Experimental results

According to lab measurements, MnFe1.5Cr0.5O4 (Fd-3m, cubic spinel, 298 K) has a unit cell of a = 8.498 Å.